Reported measurements

Ag3AuTe2 (I4132, petzite, 10 g load) by measurement -> Vickers hardness 48 kgf/mm²
Al2SiO4F2 (topaz) by measurement -> Vickers hardness 1427 kgf/mm²